TiO2 (P42/mnm, rutile, for H, along c) was studied experimentally, and its activation energy of diffusion equals 0.59 eV. Ti (Im-3m, β, below about 1200 C, for Mo) was studied experimentally, and its activation energy of diffusion equals 1.4397 eV. As measured, Ge (intrinsic diffusion, for As) is found to have an activation energy of diffusion of 2.71 eV. As measured, Ge (slow component, for Ag, 1073 to 1173 K) is found to have an activation energy of diffusion of 2.23 eV. Si (substitutional, for Ge) was studied experimentally, and its activation energy of diffusion equals 4.97 eV. As measured, Si (for C) is found to have an activation energy of diffusion of 3.1526 eV. Ni (for Ni, 1423 to 1673 K) was studied experimentally, and its activation energy of diffusion equals 3.01 eV. As measured, Ca0.95Na0.05Al1.95Si2.05O8 (plagioclase, for Mg, along b) is found to have an activation energy of diffusion of 2.6325 eV.